Measured properties

By experiment, one obtains for SrSeO3 (298.15 K) a formation enthalpy of -1050 kJ/mol.
By experiment, one obtains for Cu2S (orthorhombic) a formation enthalpy of -79 kJ/mol.